Experimental results

According to lab measurements, Sb has a heat of fusion of 20.8 kJ/mol. In the laboratory, Ge (Fd-3m, diamond cubic) shows a heat of fusion of 34.75 kJ/mol. In the laboratory, CaO shows a heat of fusion of 79.48 kJ/mol. In the laboratory, Br2 (solid) shows a heat of fusion of 10.8 kJ/mol. According to lab measurements, Hg2I2 has a heat of fusion of 27 kJ/mol. In the laboratory, Li (Im-3m, bcc) shows a heat of fusion of 2.89 kJ/mol. According to lab measurements, Kr (solid) has a heat of fusion of 1.635 kJ/mol. According to lab measurements, Tb (cI) has a heat of fusion of 10.79 kJ/mol. According to lab measurements, S (monoclinic) has a heat of fusion of 1.711 kJ/mol. In the laboratory, Co (fcc) shows a heat of fusion of 16.2 kJ/mol. In the laboratory, LiNO3 shows a heat of fusion of 25.52 kJ/mol. In the laboratory, PdCl2 shows a heat of fusion of 18.41 kJ/mol. In the laboratory, POCl3 shows a heat of fusion of 13.01 kJ/mol. According to lab measurements, Ta (Im-3m, bcc) has a heat of fusion of 36 kJ/mol. According to lab measurements, H2O (ice, approximate value, at 0 °C) has a heat of fusion of 6 kJ/mol. According to lab measurements, H3PO3 (Pna21) has a heat of fusion of 12.8 kJ/mol. According to lab measurements, KF has a heat of fusion of 28 kJ/mol. According to lab measurements, Ni has a heat of fusion of 17.99 kJ/mol. According to lab measurements, CaMgSi2O6 (diopside, metastable congruent melting) has a heat of fusion of 137.7 kJ/mol. According to lab measurements, LiCl has a heat of fusion of 19.92 kJ/mol. According to lab measurements, LiNO3 has a heat of fusion of 25.61 kJ/mol. According to lab measurements, K2B4O7 has a heat of fusion of 104.1 kJ/mol. According to lab measurements, Ar (Fm-3m, fcc) has a heat of fusion of 1.18 kJ/mol. In the laboratory, MgSO4 (orthorhombic) shows a heat of fusion of 14.6 kJ/mol.